Measured properties

When GaAs (EL2, lower of two levels, for As antisite, 8 K) is measured, the defect level above the valence band is 0.52 eV.

Researchers measured ZnS (film, singly charged V_Zn-, acceptor, for Zn vacancy) and found that its defect level above the valence band is 0.55 eV.

When Si (for interstitial Mn-substitutional B pair) is measured, the defect level above the valence band is 0.55 eV.

When Ge (acceptor, first ionization level, for Cu) is measured, the defect level above the valence band is 0.04 eV.

When BaTiO3 (thermal level, Rh3+/4+, for Rh) is measured, the defect level above the valence band is 1 eV.

When GaAs (level HL3, apparent thermal emission activation energy, for Fe) is measured, the defect level above the valence band is 0.59 eV.

When Si (donor, 0/+ transition, negative-U center, for vacancy) is measured, the defect level above the valence band is 0.05 eV.

Researchers measured Si (hole trap, thermal emission activation energy, laser-annealed p-type, for interstitial Fe) and found that its defect level above the valence band is 0.45 eV.